Experiments find that Ba0.5Sr0.5Fe12O19 (powder) has a Curie temperature of 442 °C. Experiments find that Fe0.512Ni0.488 (50 wt% Ni, soft magnetic alloy) has a Curie temperature of 500 °C.